## Cs0.35V3O7 (P63/m)
Lab-measured results
magnetic order: antiferromagnetic

## FeS (P63/mmc, NiAs type)
Lab-measured results
magnetic order: antiferromagnetic

## Rb2Co0.91Mg0.09F4 (I4/mmm, K2NiF4 type)
Lab-measured results
magnetic order: antiferromagnetic

## Fe3(PO4)2(H2O)4 (P21/c, non-collinear, with net moment)
Lab-measured results
magnetic order: antiferromagnetic

## SrFe2As2 (collinear, spin density wave)
Lab-measured results
magnetic order: antiferromagnetic

## TbCoO3 (Pnma)
Lab-measured results
magnetic order: antiferromagnetic

## TmTe
Lab-measured results
magnetic order: antiferromagnetic

## BaFe2As2 (stripe-type order)
Lab-measured results
magnetic order: antiferromagnetic

## UAsS
Lab-measured results
magnetic order: ferromagnetic

## Mn2SiO4 (tephroite)
Lab-measured results
magnetic order: antiferromagnetic

## FeMn (two collinear sublattices)
Lab-measured results
magnetic order: antiferromagnetic

## Au4V (I4/m, Ni4Mo type)
Lab-measured results
magnetic order: ferromagnetic